## CdTe (cubic, 250 K)
Lab-measured results
thermal conductivity: 8.2 W/(m K)

## B4C (ceramic, hot pressed, typical value)
Lab-measured results
thermal conductivity: 16 W/(m K)

## Mg (solid)
Lab-measured results
thermal conductivity: 155.5 W/(m K)

## Mg2Si
Lab-measured results
thermal conductivity: 8 W/(m K)

## TiO2 (P42/mnm, rutile, along c, 422 K)
Lab-measured results
thermal conductivity: 7.62 W/(m K)

## PuP (293 K)
Lab-measured results
thermal conductivity: 5.86 W/(m K)

## ZrSiO4 (zircon, 293 K)
Lab-measured results
thermal conductivity: 5.54 W/(m K)

## RhAs3 (Im-3, skutterudite, 300 K)
Lab-measured results
thermal conductivity: 10 W/(m K)